Values from experiment

Gd3Fe5O12 (Ia-3d, garnet, 293 K) by measurement -> saturation magnetisation 0.001 T
MnFe2O4 (spinel, 298 K) by measurement -> saturation magnetisation 0.503 T
BaFe12O19 (approximate, 293 K) by measurement -> saturation magnetisation 0.48 T
Gd3Fe5O12 (Ia-3d, garnet, 0 K) by measurement -> saturation magnetisation 0.729 T
Ni0.49Fe0.51 (approximate composition, typical value) by measurement -> saturation magnetisation 1.6 T
Fe0.229Ni0.771 by measurement -> saturation magnetisation 1.08 T
Ni0.9Au0.1 (film, fcc, 850 Å thick film, 298 K) by measurement -> saturation magnetisation 0.3675 T
Fe0.866Al0.134 (slow-cooled to room temperature) by measurement -> saturation magnetisation 1.83 T
Ni0.3Cu0.7Fe1.9Mn0.02O4 (ceramic, quenched from 1150 C, bulk density 5.27 g/cm3, not porosity corrected, 298 K) by measurement -> saturation magnetisation 0.293 T
Co (298 K) by measurement -> saturation magnetisation 1.8173 T
Gd1.5Eu1.5Fe4.5Al0.5O12 (film, garnet) by measurement -> saturation magnetisation 0.0219 T
Ni (Fm-3m, fcc, 288 K) by measurement -> saturation magnetisation 0.6083 T
MnBi (298 K) by measurement -> saturation magnetisation 0.73 T
Fe7S8 (monoclinic pyrrhotite, approximate) by measurement -> saturation magnetisation 0.104 T
Co84W6Zr10 (amorphous) by measurement -> saturation magnetisation 0.72 T
Fe (high-purity iron) by measurement -> saturation magnetisation 2.15 T
Sm2Fe17N3 (298 K) by measurement -> saturation magnetisation 1.546 T
Y3Fe5O12 (garnet, saturation flux density) by measurement -> saturation magnetisation 0.175 T
Ni0.488Fe0.512 (nominal 50% Ni by weight, hydrogen annealed) by measurement -> saturation magnetisation 1.596 T
CoFe2O4 (Fd-3m, inverse spinel, 298 K) by measurement -> saturation magnetisation 0.565 T
Mn0.48Zn0.52Fe2O4 (ceramic, saturation induction, soft ferrite) by measurement -> saturation magnetisation 0.36 T
Fe0.942Si0.058 (polycrystal, grain-oriented sheet, 3 wt% Si) by measurement -> saturation magnetisation 2.01 T
Gd0.7Y2.3Fe3.8Ga1.2O12 (film, garnet, epitaxial on (111) GGG, nominal composition) by measurement -> saturation magnetisation 0.003 T
Y3Fe5O12 (Ia-3d, garnet, 298 K) by measurement -> saturation magnetisation 0.16 T
Bi3Fe5O12 (film, garnet, reactive ion beam sputtered film on Gd3ScGa5O12) by measurement -> saturation magnetisation 0.12 T
FeNi (L1_0, 298 K) by measurement -> saturation magnetisation 1.6 T
Gd2Fe14B (298 K) by measurement -> saturation magnetisation 0.83 T
Ni0.81Fe0.19 (permalloy, nominal composition) by measurement -> saturation magnetisation 1 T
CrBr3 (0 K) by measurement -> saturation magnetisation 0.3393 T
Li0.6Zn0.4Fe1.4Ti0.6O4 (ceramic, before annealing) by measurement -> saturation magnetisation 0.163 T
LiFe5O8 by measurement -> saturation magnetisation 0.36 T
Co40Fe22Nb8B30 (amorphous) by measurement -> saturation magnetisation 0.41 T